UBe12.65Ga0.35 (polycrystal, arc cast, nominal composition) by measurement -> superconducting temperature 0.39 K
Ba2Ca3Cu4O10 (I4/mmm, 0234, interstitially doped, nominal oxygen content, high-pressure synthesised) by measurement -> superconducting temperature 126 K
Bi2Sr2CuO6 (I4/mmm, nominal oxygen content) by measurement -> superconducting temperature 10 K
YB2C2 by measurement -> superconducting temperature 3.6 K
Nd2CuO3.7F0.3 (polycrystal) by measurement -> superconducting temperature 19 K
Sr2RuO4 (highest value) by measurement -> superconducting temperature 1.5 K
YBa2Cu3O7 (film, rf sputtered, annealed in oxygen at 850 C) by measurement -> superconducting temperature 89 K
DyBa2Cu4O8 (R1-2-4 structure, approximate) by measurement -> superconducting temperature 80 K
FeTe0.8S0.2 (polycrystal, onset only, as-grown, no zero resistivity) by measurement -> superconducting temperature 8 K
Nb60Re10Zr10Hf10Ti10 (Im-3m, bcc) by measurement -> superconducting temperature 5.6 K
Tl1.60Ba1.80La0.20CuO5.28 (polycrystal, as quenched) by measurement -> superconducting temperature 55 K
Nb3Al (heat-treated wire short sample) by measurement -> superconducting temperature 18 K
RuSr2Gd1.4Ce0.6Cu2O10 (I4/mmm, polycrystal, Ru-1222, onset; oxygen-deficient, O10-delta) by measurement -> superconducting temperature 59 K
Nb0.925Ru0.075 by measurement -> superconducting temperature 4.2 K
Nb3Ge (zero magnetic field) by measurement -> superconducting temperature 23.2 K
Nb by measurement -> superconducting temperature 9.214 K
GaV4.5 by measurement -> superconducting temperature 9.15 K
BaPb0.75Bi0.25O3 (onset) by measurement -> superconducting temperature 11 K
La1.85Sr0.15Cu0.99Hg0.01O4 (onset, oxygen content 4-y) by measurement -> superconducting temperature 37 K
La1.85Sr0.15CuO4 (body-centred tetragonal) by measurement -> superconducting temperature 37 K
YBa2Cu3O7 (Pmmm, ceramic, orthorhombic YBa2Cu3O7 type, zero resistance) by measurement -> superconducting temperature 92 K
LiC2 by measurement -> superconducting temperature 1.9 K
YBa1.4Sr0.6Cu3O6.948 by measurement -> superconducting temperature 84.4 K
PdBi2 (half of normal resistance lost) by measurement -> superconducting temperature 1.7 K